Laboratory data

According to lab measurements, NaPr(WO4)2 (I41/a, scheelite) has a unit cell of a = 5.342 Å, c = 11.615 Å. According to lab measurements, Ca(H2PO4)2 (triclinic) has a unit cell of a = 5.55 Å, b = 7.6 Å, c = 9.07 Å. In the laboratory, Cu0.9535Ti0.0465 (Fm-3m, A1 (fcc)) shows a unit cell of a = 3.635 Å. According to lab measurements, UGaFe (P-62m, Fe2P type) has a unit cell of a = 6.725 Å. In the laboratory, Rb5I(I3)(BiI6)(H2O)2 (R-3m) shows a unit cell of a = 23.38 Å, c = 14.959 Å. In the laboratory, BaTe (Fm-3m, rock-salt, 298 K) shows a unit cell of a = 6.99 Å. According to lab measurements, Rb (100 K) has a unit cell of a = 5.63 Å. According to lab measurements, BiFeO3 (film, rhombohedral perovskite, sol-gel film annealed at 500 C) has a unit cell of a = 5.576 Å. According to lab measurements, Mo2B5 (Mo2B5 type) has a unit cell of a = 3.012 Å, c = 20.937 Å. In the laboratory, Li0.12Na0.88Ta0.4Nb0.6O3 (ceramic, orthorhombic Pbnm, hyper-hardened (rapidly quenched), coexisting with R3c phase) shows a unit cell of a = 5.471 Å, b = 5.532 Å, c = 7.771 Å. In the laboratory, GeSb4Te7 (cubic) shows a unit cell of a = 6.041 Å. According to lab measurements, Zr3Ga5 (Zr3Ga5 type) has a unit cell of a = 7.111 Å, b = 8.848 Å, c = 9.084 Å. In the laboratory, SiO2 (tridymite) shows a unit cell of a = 9.88 Å, b = 17.1 Å, c = 16.3 Å. According to lab measurements, SbSI (308 K) has a unit cell of a = 8.52 Å, b = 10.13 Å, c = 4.1 Å. According to lab measurements, Pu2S3 (I-43d, D7_3) has a unit cell of a = 8.44 Å. In the laboratory, In2S3 (film, cubic, undoped, spray-deposited on glass, 298 K) shows a unit cell of a = 10.71 Å. In the laboratory, Be3Al2Si6O18 (P6/mcc, beryl) shows a unit cell of a = 9.208 Å, c = 9.175 Å. In the laboratory, LiC6 (stage 1 graphite intercalation compound, c equals interlayer spacing, along c) shows a unit cell of c = 3.73 Å. In the laboratory, Gd0.4Tb0.6Ni shows a unit cell of a = 32.49 Å, b = 4.226 Å, c = 5.478 Å. According to lab measurements, NdFeO3 (powder, orthorhombic perovskite, Pbnm setting) has a unit cell of a = 5.453 Å, b = 5.589 Å, c = 7.768 Å. In the laboratory, Pb5S2I6 shows a unit cell of a = 14.28 Å, b = 4.45 Å, c = 14.48 Å. According to lab measurements, Al0.479Ga0.521N (film, wurtzite, strained 1.6 um epitaxial film on silicon, Al content from EDX) has a unit cell of a = 3.158 Å, c = 5.101 Å. According to lab measurements, CsMo2P3O13 (β) has a unit cell of a = 6.398 Å, b = 19.497 Å, c = 9.835 Å. In the laboratory, Nb3B4 (Ta3B4 type) shows a unit cell of b = 14.1 Å.